Reported measurements

BaSn2S3 (Sn3 site, shortest of three bonds, for Sn-S) was studied experimentally, and its bond length equals 2.5 Å.
PrO2 (for Pr-O) was studied experimentally, and its bond length equals 2.3 Å.
As measured, Ba6Ti17O40 (C2/c, average around Ti(5) site, for Ti-O) is found to have a bond length of 2 Å.
K8Nb7P7O39 (P-1, shortest at K5 site, average structure of modulated phase, for K-O, 293 K) was studied experimentally, and its bond length equals 2.8 Å.
XeF6 (Fm-3c, IV (cubic), basal F, tetramer, average, for Xe-F) was studied experimentally, and its bond length equals 1.9 Å.
As measured, S (typical value across sulfur allotropes, for S-S) is found to have a bond length of 2.1 Å.
CuO (C2/c, powder, tenorite, for Cu-O, 11 K) was studied experimentally, and its bond length equals 2 Å.
As measured, SrFeO3 (perovskite, for Fe-O, 300 K) is found to have a bond length of 1.9 Å.
BaAl2Si2O8 (celsian, tetrahedron mean, site Si 0z00, for Si-O) was studied experimentally, and its bond length equals 1.6 Å.
Hg (R-3m, rhombohedral, for Hg-Hg, 227 K) was studied experimentally, and its bond length equals 3 Å.
As measured, K3Fe2Se4 (Pnma, average of several distances, for Fe-Se) is found to have a bond length of 2.4 Å.
As measured, Hg3Cl2Te2 (for Hg-Cl) is found to have a bond length of 3 Å.
HfC (Fm-3m, NaCl type, for Hf-C) was studied experimentally, and its bond length equals 2.3 Å.
K2ReBr6 (Fm-3m, K2PtCl6 type, for Re-Br) was studied experimentally, and its bond length equals 2.5 Å.
As measured, Cs2Cu(SO4)2(H2O)6 (Tutton salt, Cu-O(7), intermediate bond, for Cu-O, 298 K) is found to have a bond length of 2 Å.
As measured, Na (Im-3m, bcc, for Na-Na, 293 K) is found to have a bond length of 3.7 Å.